compound	Schottky barrier for electrons (experimental) [eV]
Ge (n-type, highest reported value, with Co, 300 K)	0.5
GaN (film, 3e+16 carriers per cm³, n-type, homoepitaxial MOCVD, Au overlayer on Pt, with Pt)	1.37
Si ((111) face, epitaxial NiSi2, higher-barrier one of two variants rotated 180° (type A/B), with NiSi2, 298 K)	0.78
GaAs (n-type, NH4OH:H2O2:H2O etched (residual oxide 8-10 A), as-deposited contact, with Ag)	0.9
MoS2 (12 nm thick flake, with Ni)	0.16
CdS (n-type, with Au)	0.78
CdTe (n-type; average where reported values spread, with Ag, 300 K)	0.8
Si (n-type, approximate, with Mg, 300 K)	0.4
SiO2 (amorphous, film, thermally grown oxide, with Al)	3.2
SiC (as-grown RCA-cleaned surface, ideality factor 1.34, likely thin interfacial layer, with Pd)	1.05
GaN (film, n-type, MOVPE epilayer, with Ti)	0.65
GaAs (n-type, before annealing, with Au)	0.92